The band gap of Hg₂Nb₂O₇ (1.8 eV) is narrower than that of HgI₂ (tetragonal) (2.13 eV).

HgMg is metallic, so its band gap is 0 eV.

With a band gap of about 1.51 eV, K₂Hg₆S₇ is a semiconductor.